According to lab measurements, CuGaTe2 (298 K) has a unit cell of a = 5.99 Å.
In the laboratory, Tl2PbFe(NO2)6 shows a unit cell of a = 10.39 Å.
According to lab measurements, NiS (P63/mmc, β, NiAs type) has a unit cell of a = 3.43 Å, c = 5.31 Å.
According to lab measurements, NdNi2Ge2 (I4/mmm, CeAl2Ga2 type) has a unit cell of a = 4.115 Å, c = 9.842 Å.
According to lab measurements, Sr(Fe0.5Sb0.5)O3 (perovskite, (NH4)3FeF6 type) has a unit cell of a = 7.916 Å.
In the laboratory, LaMo7.70O14 shows a unit cell of a = 11.171 Å, b = 9.985 Å, c = 9.196 Å.
According to lab measurements, NaBePO4 (beryllonite) has a unit cell of a = 8.15 Å.
In the laboratory, AgReO4 (I41/a, scheelite) shows a unit cell of a = 5.378 Å, c = 11.805 Å.
In the laboratory, K(Fe0.5Na0.5)F3 (ordered perovskite, (NH4)3FeF6 type) shows a unit cell of a = 8.323 Å.
According to lab measurements, Ba0.07Sr0.93In2O4 (CaFe2O4 type) has a unit cell of a = 9.858 Å, b = 3.273 Å, c = 11.52 Å.
According to lab measurements, TiFe (A2, probably ordered as B2 type) has a unit cell of a = 2.97 Å.
According to lab measurements, Rb2Ag2GeS4 (monoclinic) has a unit cell of c = 6.296 Å.
In the laboratory, Pb0.92La0.08Zr0.49Ti0.49O3 (ceramic, tetragonal perovskite) shows a unit cell of a = 4.059 Å, c = 4.086 Å.
In the laboratory, InSn2I5 (I4/mcm, anti-Tl5Se2I type) shows a unit cell of a = 8.81 Å, c = 15.24 Å.
In the laboratory, KGaSb4 (orthorhombic) shows a unit cell of a = 10.348 Å, b = 4.203 Å, c = 17.823 Å.
According to lab measurements, SrMgUO2(CO3)3(H2O)12 (strontium swartzite) has a unit cell of a = 11.216 Å, b = 14.739 Å, c = 6.484 Å.
In the laboratory, SrHg (Pm-3m, CsCl type) shows a unit cell of a = 3.93 Å.
In the laboratory, Mn2O3 (film, α, cubic, in annealed La-Mn oxide film with separate La2O3 phase) shows a unit cell of a = 9.37 Å.
In the laboratory, Ca10(P0.98Mn0.02O4)6F2 (P63/m, apatite) shows a unit cell of a = 9.377 Å, c = 6.885 Å.
In the laboratory, Zr6Co16Si7 (Fm-3m, Th6Mn23 type (G phase)) shows a unit cell of a = 11.447 Å.
According to lab measurements, Ta2S2C (R-3m, tetradymite type, high-temperature phase) has a unit cell of a = 3.276 Å, c = 25.62 Å.
According to lab measurements, Fe2F5(H2O)2 (inverse weberite, 298 K) has a unit cell of b = 10.862 Å.
According to lab measurements, GaNMn3 (cubic, 298 K) has a unit cell of a = 3.885 Å.
In the laboratory, MgCO3(H2O)5 (lansfordite) shows a unit cell of a = 12.48 Å, c = 7.34 Å.
According to lab measurements, SmBa2Cu3O6.11 (P4/mmm, tetragonal, 10 K) has a unit cell of a = 3.88 Å, c = 11.815 Å.
In the laboratory, CaF2 (film, epitaxial layer on Si) shows a unit cell of a = 5.46 Å.
In the laboratory, In2Mo6Te6 (P63/m) shows a unit cell of c = 4.581 Å.
In the laboratory, Mn11La32.66S60 (monoclinic, unique axis c, gamma 102.58 deg) shows a unit cell of a = 16.65 Å, b = 10.906 Å, c = 14.082 Å.
In the laboratory, MoSi2 (I4/mmm, tetragonal) shows a unit cell of c = 7.871 Å.
In the laboratory, Mn1.08Bi (P63/mmc, high-temperature phase (HTP)) shows a unit cell of c = 6 Å.
According to lab measurements, LaRe2Si2 has a unit cell of a = 4.206 Å, b = 4.116 Å, c = 20.89 Å.
In the laboratory, Co2Zr (Fd-3m, C15) shows a unit cell of a = 6.929 Å.